Experimental results

When Si (amorphous, film, hydrogenated a-Si:H, 10% H, Tauc plot) is measured, the optical gap is 1.64 eV.
When Si (film, polycrystalline film by hot-wire CVD, approximate absorption edge, dual-beam photoconductivity) is measured, the optical gap is 1.1 eV.
Researchers measured CdS (film, spray pyrolysis film) and found that its optical gap is 2.41 eV.
Researchers measured Ge10Se90 (amorphous) and found that its optical gap is 1.67 eV.
Researchers measured GaP (indirect, approximate onset of photoacoustic signal, piezoelectric photoacoustic spectroscopy) and found that its optical gap is 2.35 eV.
When TiO2 (I41/amd, film, anatase, indirect, deposited at 500 °C, Tauc plot) is measured, the optical gap is 3.32 eV.
When (In0.36Ga0.64)2O3 (film, co-sputtered) is measured, the optical gap is 4.02 eV.
Researchers measured TiO2 (I41/amd, powder, anatase, commercial powder, undoped, diffuse reflectance) and found that its optical gap is 3.25 eV.
When MoTe2 (monolayer, A-exciton energy) is measured, the optical gap is 1.1 eV.
Researchers measured Bi12SiO20 (I23, sillenite, approximate, uncertainty 0.5 eV) and found that its optical gap is 3.2 eV.
When CuSbS2 (film, direct, p-type) is measured, the optical gap is 1.5 eV.
When Fe2O3 (film, α (hematite), spray-pyrolysed film) is measured, the optical gap is 2.3 eV.
Researchers measured Cs3Sb (film, approximate light-absorption threshold) and found that its optical gap is 1.8 eV.
When ZnS (film, cubic, layer in ZnS/ZnO bilayer, optical transmission) is measured, the optical gap is 3.69 eV.
Researchers measured C0.96H0.04 (amorphous, film, a-C:H, 75% sp3, Tauc extrapolation) and found that its optical gap is 1.2 eV.
When SnS (film, orthorhombic, direct, annealed at 573 K, Tauc plot, 298 K) is measured, the optical gap is 1.6 eV.
Researchers measured ZnO (table mostly from optical gaps) and found that its optical gap is 3.2 eV.
Researchers measured Bi2S3 (powder, direct, nanosheet powder, diffuse reflectance) and found that its optical gap is 1.24 eV.
Researchers measured In2O3 (film, Cr-doped, sol-gel) and found that its optical gap is 3.76 eV.
When BaBiTe3 (diffuse reflectance spectroscopy, 298 K) is measured, the optical gap is 0.28 eV.
When ZnO (bulk) is measured, the optical gap is 3.27 eV.
When Sn0.966Mg0.034O2 (P42/mnm, film, rutile, sputtered, annealed at 500 °C in air, nominal oxygen content, Tauc plot) is measured, the optical gap is 4.13 eV.
When Ge40Se60 (amorphous, film, evaporated, as-deposited, Tauc plot) is measured, the optical gap is 1.45 eV.
When ZnO (film, direct, undoped, Tauc plot) is measured, the optical gap is 3.3 eV.
Researchers measured Mo0.8W0.2S2 (monolayer, direct, exfoliated monolayer, photoluminescence gap, photoluminescence) and found that its optical gap is 1.82 eV.
Researchers measured RuS2 (Pa-3, pyrite) and found that its optical gap is 1.8 eV.
When TiO2 (weak threshold absorption; strong absorption starts about 1 eV higher, VUV spectroscopic ellipsometry) is measured, the optical gap is 3.2 eV.
Researchers measured GaSb (F-43m, zincblende, 297 K) and found that its optical gap is 0.7 eV.
Researchers measured Si0.886H0.114 (film, E04 (energy where absorption is 10^4 cm-1), hydrogenated microcrystalline film, grains about 6 nm, optical transmission, 298 K) and found that its optical gap is 1.99 eV.
When Sb2S3 (amorphous, film, as-deposited chemical bath film, direct-transition Tauc plot, Tauc plot) is measured, the optical gap is 2.57 eV.
Researchers measured Mg2SiO4 (Pnma, forsterite, onset of absorption, possibly excitonic, band gap may be higher, optical transmission) and found that its optical gap is 7.5 eV.
Researchers measured Cu2O (bulk) and found that its optical gap is 2.2 eV.